Values from experiment

| formula | effective paramagnetic moment [μB], experimental |
|---|---|
| Fe0.059Co0.941As3 (Im-3, skutterudite, after subtracting CoAs3 core diamagnetism, for Fe) | 2.1 |
| Co2AlO4 (Fd-3m, spinel, Co2+Co3+AlO4, for Co) | 4.1 |
| Ho3Ni7B2 (P63/mmc, for Ho) | 11 |
| KEr(MoO4)2 (fit over 20-300 K, for Er, along a) | 9.8 |
| AgPdZr2F11 (C2/m, for Pd) | 2.8 |
| U3Sb4 (for U) | 3 |
| CrF3 (fit above 65 K, for Cr) | 3.9 |
| MgAl0.2Mn1.8O4 (tetragonal spinel, for Mn) | 4.8 |
| DyNiSb (for Dy) | 11 |
| Cr(NH3)6I3 (for Cr, 300 K) | 3.8 |
| Er (for Er, 298 K) | 9.9 |
| CrF4 (amorphous, for Cr, 294 K) | 3 |
| Cr(CN)2 (from susceptibility at 293 K, for Cr, 293 K) | 2.8 |
| Cr(NH3)6I2 (for Cr, 90 K) | 4.9 |
| Ho2O3 (Ia-3, for Ho) | 10 |
| RhMnGe (C22 type, for Mn) | 4.4 |
| Cs2NaDyCl6 (for Dy, 11 to 90 K) | 11 |
| YbCo2Zn19.36Ga0.64 (for Yb, along [111], 100 to 300 K) | 4.3 |
| LuMn6Ge6 (for Mn) | 3 |
| Ho2O3 (from room-temperature susceptibility, Curie law without Weiss constant, for Ho, 298 K) | 10 |
| Er2(SO4)3(H2O)8 (for Er) | 9.6 |
| Ce4Pt9Al13 (Pmmn, polycrystal, fit above 100 K, for Ce) | 2.7 |
| NdCd (Pm-3m, CsCl type, sample with excess rare earth, for Nd) | 3.3 |
| FeO (for Fe) | 4.6 |
| HoMn12 (I4/mmm, ThMn12 type, from data above the Neel temperature; small Mn contribution included, for Ho) | 10 |
| Cs2TbO3 (for Tb) | 7.3 |
| NpN (for Np) | 2.1 |
| Eu0.96Fe4Sb12 (filled skutterudite, Eu part, after separating Fe4Sb12 contribution, for Eu) | 7.7 |
| Np(NpO2)2(SeO3)3 (average over Np(V) and Np(IV) sites, Curie-Weiss fit, for Np) | 2.3 |
| Sm (apparent moment at ordinary temperatures, for Sm) | 1.7 |
| Cr(NH3)6Cl3 (for Cr) | 3.9 |
| Dy0.6Ho0.4Al2 (average over both rare earths) | 11 |